| formula | bulk modulus [GPa], lab-measured |
|---|---|
| CaWO4 (I41/a, scheelite, K' fixed at 4) | 68 |